Measured properties

Q: What formation enthalpy has been measured for Ba2CaUO6 (298.15 K)?
A: -3295.8 kJ/mol.